Experimental results

Pu5Pt3 (P63/mcm, Mn5Si3 type, for Pu-Pt) by measurement -> bond length 2.92 Å
MnSe (for Mn-Se) by measurement -> bond length 2.73 Å
Sm2(Pt(CN)4)3(H2O)18 (Pt-Pt spacing along chain, for Pt-Pt) by measurement -> bond length 3.35 Å
SiO2 (amorphous, average, for Si-O) by measurement -> bond length 1.61 Å
Bi2S3 (bismuthinite, shortest of several Bi-S distances, for Bi-S) by measurement -> bond length 2.54 Å
SnHPO4 (shortest of several Sn-O distances, for Sn-O) by measurement -> bond length 2.12 Å
Ca2Al3O6(OH)(H2O) (Cmce, shortest Ca-O distance, for Ca-O) by measurement -> bond length 2.29 Å
TlS (I4/mcm, synthetic, tetrahedral Tl(III) site, for Tl-S) by measurement -> bond length 2.59 Å
Ga2MgO4 (Fd-3m, spinel, for Mg-O) by measurement -> bond length 2.03 Å
Tl2Ba2CuO6 (I4/mmm, tetragonal Tl-2201, annealed in N2, quenched from 873 K, Tc 85 K, slightly oxygen deficient, for Cu-O) by measurement -> bond length 1.928 Å
CrF2 (distorted rutile, four short bonds; two more at 2.43 A, for Cr-F) by measurement -> bond length 2 Å
(NH4)2Cr2O7 (bridging Cr-O, for Cr-O) by measurement -> bond length 1.781 Å
I2 (Cmce, intramolecular distance, for I-I, 110 K) by measurement -> bond length 2.715 Å
AuAl (P21/m, distorted MnP (B31) type, for Au-Al) by measurement -> bond length 2.51 Å
Rb2CrCl4 (shortest of three distinct Cr-Cl pairs, for Cr-Cl) by measurement -> bond length 2.35 Å
Cr2(OH)(NH3)10Cl5(H2O)2 (C2/c, for Cr-O) by measurement -> bond length 1.974 Å